Experimental results

Q: What unit cell has been measured for NiSe (mäkinenite (γ))?
A: a = 10.01 Å.

Task: give the experimental result for Nb3Se5Br7 (monoclinic).
Answer: unit cell a = 7.62 Å, b = 12.83 Å, c = 8.07 Å